Values from experiment

compound	magnetic anisotropy constant (lab-measured) [MJ/m³]
Ni0.75Fe0.25 (ordered; nominal composition, 298 K)	-0.004
Y2Fe17N2.5 (4.2 K)	-1.3
Fe0.1Co0.2Ni0.7 (K1; composition in %, 473 K)	-0.0025
Ni (Im-3m, film, bcc, cubic term, epitaxial on GaAs(001), for GaAs(001))	0.04